Laboratory data

- Ta63Te37 (dodecagonal quasicrystal, period along the twelvefold axis): unit cell (lab-measured) c = 20.7 Å
- K2(VO)(P2O7) (P4bm): unit cell (lab-measured) a = 8.277 Å, c = 5.42 Å
- ZrP (cF8): unit cell (lab-measured) a = 5.27 Å
- Eu2SiO4 (orthorhombic): unit cell (lab-measured) a = 9.71 Å
- CdAl2Te4 (defect chalcopyrite structure uncertain, 298 K): unit cell (lab-measured) a = 6.011 Å, c = 12.21 Å
- NdBa2NbO6 (Fm-3m): unit cell (lab-measured) a = 8.516 Å
- Am (Fm-3m, β, f.c.c.): unit cell (lab-measured) a = 4.894 Å
- Li4Mn5O12 (Fd-3m, spinel): unit cell (lab-measured) a = 8.19 Å
- SnHo3C (Pm-3m, cubic antiperovskite): unit cell (lab-measured) a = 4.829 Å
- NdFe0.75Mo0.25O3 (orthorhombic): unit cell (lab-measured) a = 5.471 Å, b = 5.619 Å, c = 7.861 Å
- TiFeSi2 (zangboite): unit cell (lab-measured) a = 8.605 Å, b = 9.521 Å, c = 7.644 Å
- Cu(SeO2OH)2: unit cell (lab-measured) a = 5.766 Å, b = 7.352 Å, c = 6.447 Å
- Ba2Fe14O22 (Y-type hexagonal ferrite): unit cell (lab-measured) a = 5.9 Å, c = 43.6 Å
- WSi2 (tetragonal): unit cell (lab-measured) c = 7.868 Å
- Zn0.25Mg0.75(OH)2: unit cell (lab-measured) a = 3.1 Å, c = 4.77 Å
- CaTiO3 (Pm-3m, cubic perovskite, high-temperature phase, above about 1400 C): unit cell (lab-measured) a = 3.897 Å